formula	bond length (experimental) [Å]
NaF (Fm-3m, NaCl structure, for Na-F, 298 K)	2.3
Hf (P63/mmc, α, close-packed hexagonal, for Hf-Hf)	3.1
Ca2GeO4 (I4/mmm, powder, K2NiF4 type, for Ge-O, 298 K)	1.9
CaH2 (for Ca-H)	2.3
TiCr2 (γ1, cubic low-temperature form, for Ti-Ti)	3
ScB2C2 (oP20, for C-C)	1.4
Xe (solid, for Xe-Xe, 4 K)	4.3
AuCl3 (P21/c, terminal Cl, for Au-Cl)	2.2